Reported measurements

Task: give the experimental result for Pb0.83Sn0.17Te (Fm-3m, NaCl structure, L-point valley, band-edge mass, longitudinal).
Answer: hole mass 0.16 m_e

Q: What hole mass has been measured for InAs (zincblende, light holes, 300 K)?
A: 0.026 m_e.

Q: What hole mass has been measured for InAs (mean value)?
A: 0.41 m_e.

Task: give the experimental result for ZnSe (F-43m, zincblende, heavy holes).
Answer: hole mass 0.75 m_e